Experimental results

| formula | band gap [eV], lab-measured |
|---|---|
| AlP (indirect, 300 K) | 2.5 |
| GaSb (F-43m, zinc blende, direct, 300 K) | 0.7 |
| Cu3V2O8 (hydrothermal sample, PVP-assisted) | 2.3 |
| Si (Fd-3m, diamond, indirect, 298 K) | 1.1 |
| GaAs0.6P0.4 | 1.8 |
| Pr2O3 | 3.8 |
| Cs2Hg6S7 (tetragonal) | 1.6 |
| Na2CdSn3S8 | 2.1 |
| Pb3Te(Zn2Ge)Ge2O14 (trigonal) | 3.4 |
| AlSb (indirect) | 1.7 |
| SiC (P63mc, 4H, indirect, 300 K) | 3.3 |
| CaO (Fm-3m, NaCl type, approximate value) | 7.0 |